In the laboratory, ZnTe (lattice part) shows a thermal conductivity of 14 W/(m K).
According to lab measurements, V (2000 K) has a thermal conductivity of 51 W/(m K).
According to lab measurements, Pd (fcc, 293 K) has a thermal conductivity of 70 W/(m K).
In the laboratory, Ti1.031S2 (polycrystal, lattice part, in-plane direction of sintered sample, in the basal plane, 660 K) shows a thermal conductivity of 1.5 W/(m K).
According to lab measurements, Ni has a thermal conductivity of 90 W/(m K).
According to lab measurements, CoSi (293 K) has a thermal conductivity of 21 W/(m K).
In the laboratory, SiC (ceramic, hot pressed, typical value) shows a thermal conductivity of 110 W/(m K).
According to lab measurements, KCl (sylvine, 195 K) has a thermal conductivity of 10 W/(m K).
In the laboratory, ZrO2 (ceramic, monoclinic, 1273 K) shows a thermal conductivity of 2.6 W/(m K).
According to lab measurements, Cu2SnTe3 (polycrystal, 298 K) has a thermal conductivity of 14 W/(m K).
In the laboratory, NbN (approximate value) shows a thermal conductivity of 4.2 W/(m K).
In the laboratory, Fe0.9706Si0.0294 shows a thermal conductivity of 32 W/(m K).